{"formula": "Si (with Q = 4.77 eV, for Si)", "source": "experimental", "diffusion prefactor D0 [cm²/s]": 1800}
{"formula": "Hf (α (hexagonal), for Hf, in the basal plane, 1538 to 1883 K)", "source": "experimental", "diffusion prefactor D0 [cm²/s]": 0.28}
{"formula": "V0.98Zr0.02 (polycrystal, for Zr, 1578 to 1888 K)", "source": "experimental", "diffusion prefactor D0 [cm²/s]": 242}
{"formula": "Na2Si9O19 (amorphous, glass, self-diffusion, for Na, 543 to 743 K)", "source": "experimental", "diffusion prefactor D0 [cm²/s]": 0.01}
{"formula": "Ni (fcc, high-temperature part of curved Arrhenius plot, for Ni, 815 to 1193 K)", "source": "experimental", "diffusion prefactor D0 [cm²/s]": 370}
{"formula": "Fe (Im-3m, α (bcc), for N)", "source": "experimental", "diffusion prefactor D0 [cm²/s]": 0.0066}
{"formula": "CaF2 (Fm-3m, fluorite type, for F, 623 to 1213 K)", "source": "experimental", "diffusion prefactor D0 [cm²/s]": 50}
{"formula": "Cr (for Fe, 1203 to 1513 K)", "source": "experimental", "diffusion prefactor D0 [cm²/s]": 0.2}
{"formula": "VC (for C, 2433 to 2943 K)", "source": "experimental", "diffusion prefactor D0 [cm²/s]": 0.26}
{"formula": "Co (for Co)", "source": "experimental", "diffusion prefactor D0 [cm²/s]": 0.31}
{"formula": "MgO (Fm-3m, rocksalt, doped with 1600 ppm Sc, for Cr)", "source": "experimental", "diffusion prefactor D0 [cm²/s]": 7.6e-07}
{"formula": "Pb (alloy initially 1 at% Cd, for Cd, 440 to 525 K)", "source": "experimental", "diffusion prefactor D0 [cm²/s]": 0.0018}